Experiment gives Ne (solid, drift, 25 K) a hole mobility of 0.0105 cm²/(V s).
Experiment gives Ge (film, 6e+15 carriers per cm³, p-type epitaxial film 1.5-3 um on Si(100), 77 K) a hole mobility of 2000 cm²/(V s).
Experiments find that In0.09Ga0.91N (film, p-type, Mg-doped, Hall, 300 K) has a hole mobility of 10 cm²/(V s).
Experiments find that GaN (film, p-type, Mg-doped, acceptor concentration 4e19 cm-3, Hall, 300 K) has a hole mobility of 6 cm²/(V s).
Experiments find that Si (high purity) has a hole mobility of 430 cm²/(V s).
Experiments find that GaAs (1.6e+19 carriers per cm³, p-type, 297 K) has a hole mobility of 67 cm²/(V s).
Experiments find that AgCl (298 K) has a hole mobility of 0.01 cm²/(V s).
Experiment gives PbTe (Fm-3m, NaCl type, limited by polar optical scattering) a hole mobility of 880 cm²/(V s).
Experiments find that C (2.2e+18 carriers per cm³, graphite, majority carriers, natural single crystal, in the basal plane, 77 K) has a hole mobility of 73300 cm²/(V s).
Experiments find that GaN (cubic) has a hole mobility of 350 cm²/(V s).
Experiments find that Sn0.926Mn0.074Te (8.6e+20 carriers per cm³, p-type, low temperature (1.5-20 K)) has a hole mobility of 19 cm²/(V s).
Experiments find that Cu2O (polycrystal, Hall, 300 K) has a hole mobility of 70 cm²/(V s).
Experiments find that Ge (approximate value, 298 K) has a hole mobility of 1800 cm²/(V s).
Experiment gives Cd0.9Zn0.1Te (300 K) a hole mobility of 90 cm²/(V s).
Experiment gives Cu2SnS3 (film, p-type) a hole mobility of 0.51 cm²/(V s).
Experiments find that Hg0.72Cd0.28Te (film, 4e+15 carriers per cm³, p-type, As-doped, MOCVD layer, Hall, 77 K) has a hole mobility of 320 cm²/(V s).
Experiment gives Hg0.77Cd0.23Te (film, 2e+15 carriers per cm³, p-type, MBE-grown, Hall, 40 K) a hole mobility of 660 cm²/(V s).
Experiments find that ZnO (film, 8.9e+15 carriers per cm³, p-type, Li-doped, on quartz) has a hole mobility of 1.03 cm²/(V s).
Experiment gives CdTe (V-doped, 300 K) a hole mobility of 100 cm²/(V s).
Experiment gives C (Fd-3m, diamond, type IIa, approximate, 298 K) a hole mobility of 1400 cm²/(V s).
Experiment gives SiC (P63mc, 4H, p-type layer, Al-implanted, conventional furnace annealed 1800 °C/5 min, 298 K) a hole mobility of 14 cm²/(V s).
Experiment gives InP (maximum mobility) a hole mobility of 150 cm²/(V s).
Experiments find that SnS (film, orthorhombic, p-type, 1e15-1e16 cm-3, chemical bath deposited) has a hole mobility of 124 cm²/(V s).
Experiments find that ZnO (298 K) has a hole mobility of 8 cm²/(V s).
Experiments find that NaCo2O4 (approximate, 300 K) has a hole mobility of 13 cm²/(V s).
Experiment gives Cu25.58In12.96Ga14.1Se47.36 (I-42d, film, 2.3e+17 carriers per cm³, chalcopyrite, p-type polycrystalline film, 1 um grains, annealed under vacuum, Se-poor) a hole mobility of 8.46 cm²/(V s).
Experiment gives Ge (298 K) a hole mobility of 1800 cm²/(V s).
Experiment gives SiC (F-43m, β, sphalerite) a hole mobility of 50 cm²/(V s).
Experiments find that GaAs (F-43m, zincblende, low-doping limit or highest achieved, 300 K) has a hole mobility of 450 cm²/(V s).
Experiment gives GaAs (film, 1.7e+20 carriers per cm³, C-doped, MOCVD, annealed at 550 C, Hall) a hole mobility of 38 cm²/(V s).
Experiments find that GaSb (F-43m, zincblende, acceptor density about 1e17 cm-3, 300 K) has a hole mobility of 880 cm²/(V s).
Experiment gives GaAs (film, 5.5e+17 carriers per cm³, p-type, Si- or Ge-doped, LPE layer, Hall) a hole mobility of 210 cm²/(V s).